{"formula": "SiC (CVD material)", "source": "experimental", "heat capacity [J/(mol K)]": 29}